Laboratory data

Experiment gives NaF (approximate) a band gap of 11.5 eV.